Reported measurements

NiMnO3 (ilmenite, approximate, per formula unit) was studied experimentally, and its saturation moment per atom equals 0.14 μB.

Sm3Fe24.0Cr5.0 (C2/m, powder, 298 K) was studied experimentally, and its saturation moment per atom equals 0.92 μB.

As measured, Ho (P63/mmc, hcp) is found to have a saturation moment per atom of 10 μB.

Mn5Ge3C0.6 (film, average per Mn, from saturation magnetisation and film volume, 5 K) was studied experimentally, and its saturation moment per atom equals 1.1 μB.